formula, source, magnetic order
Eu2SiO4, experimental, ferromagnetic
Sr0.67Ca0.33LaMnTiO6 (rhombohedrally distorted perovskite), experimental, ferromagnetic